CoNb2O6 (ceramic, at microwave frequencies) by measurement -> static permittivity 20
SiO2 (amorphous, fused silica, 298 K) by measurement -> static permittivity 3.8
Mg(NH4)2(SO4)2(H2O)6 (monoclinic, static (infinite wavelength), along b) by measurement -> static permittivity 8.5
BaCO3 (witherite, at 75 cm wavelength, along a) by measurement -> static permittivity 7.8
Al2O3 (polycrystal, α, fibre, >99 wt% pure, at 9.375 GHz) by measurement -> static permittivity 9
BaTiO3 (tetragonal perovskite (4mm), along a) by measurement -> static permittivity 3770
Pb0.93La0.07Zr0.65Ti0.35O3 (ceramic) by measurement -> static permittivity 1850
SrTiO3 (film, ALD film, highest value at optimized composition, annealed at 500 C in air) by measurement -> static permittivity 180
Na2CO3 (at 1 kHz) by measurement -> static permittivity 7.1
Pb0.75Sn0.25Te (bulk crystal, p-type, p about 1-10 x 10^17 cm-3, 80 K) by measurement -> static permittivity 1750
Al2O3 (film, approximate value, thin film on Ge) by measurement -> static permittivity 9
BN (anisotropic pyrolytic BN, density 2.10 g/cm3, approximate, 298 K) by measurement -> static permittivity 5